Experimental results

Researchers measured ZnO (P63mc, film, wurtzite, doped, 3% Ga/Zn in spray solution) and found that its unit cell is a = 3.242 Å.
Researchers measured CoYC (P42/mmc) and found that its unit cell is a = 3.65 Å, c = 6.864 Å.
Researchers measured K6Na3Al9Si27O72(H2O)8 (P6/mmm, Linde L) and found that its unit cell is a = 18.4 Å, c = 7.5 Å.
When Er (P63/mmc, hcp, 293 K) is measured, the unit cell is a = 3.559 Å, c = 5.592 Å.
Researchers measured Hf2Ge (I4/mcm, CuAl2 type) and found that its unit cell is a = 6.574 Å, c = 5.361 Å.
Researchers measured Fe2PSi and found that its unit cell is a = 5.242 Å, b = 3.059 Å, c = 5.853 Å.
Researchers measured Cs (cI2) and found that its unit cell is a = 6.045 Å.
Researchers measured CeMn6.48Ni4.52 (P4/mbm, Ce(Mn0.55Ni0.45)11 type) and found that its unit cell is a = 8.367 Å, c = 4.926 Å.
Researchers measured InFeZn3O6 (R-3m, (1,3)-type) and found that its unit cell is a = 3.3 Å, c = 41.68 Å.
Researchers measured La2S3 (I41/acd, β) and found that its unit cell is c = 20.62 Å.
When Pb5(PO4)3Cl (P63/m, pyromorphite) is measured, the unit cell is a = 10 Å, c = 7.33 Å.
Researchers measured Ti9O17 (β, triclinic, nonconventional body-centred cell, 298 K) and found that its unit cell is a = 5.524 Å, b = 7.142 Å, c = 50.031 Å.
When Zn is measured, the unit cell is a = 2.66 Å, c = 4.93 Å.
When UGeSe (tetragonal) is measured, the unit cell is a = 3.932 Å.
Researchers measured NaKZrSi3O9(H2O)2 (georgechaoite) and found that its unit cell is a = 11.84 Å, b = 12.94 Å, c = 6.73 Å.
Researchers measured Y (P63/mmc, hcp, 298 K) and found that its unit cell is a = 3.65 Å, c = 5.73 Å.
When NH4CdCl3 (orthorhombic, KCdCl3 type) is measured, the unit cell is a = 14.9 Å, b = 9 Å, c = 3.96 Å.
Researchers measured Ho(Ti0.5Mo0.5)O4 (I41/a, scheelite) and found that its unit cell is a = 5.085 Å, c = 11.094 Å.
Researchers measured Ba1.3Sr3.7Nb10O30 (tetragonal tungsten bronze, 298 K) and found that its unit cell is a = 12.43 Å, c = 3.913 Å.
Researchers measured Cu3PS4 and found that its unit cell is a = 7.29 Å.
When LuBa2Cu3O7 (film, epitaxial (001) MOCVD film on LaAlO3, oxygen annealed) is measured, the unit cell is c = 11.67 Å.
When (NH4)3UO2F5 (monoclinic) is measured, the unit cell is a = 29.22 Å, b = 9.48 Å, c = 13.51 Å.
Researchers measured Y3Rh (Fe3C type) and found that its unit cell is a = 7.138 Å, b = 9.438 Å, c = 6.319 Å.
Researchers measured Ag3Pb10Sb8As11S40 (barikaite) and found that its unit cell is b = 8.075 Å.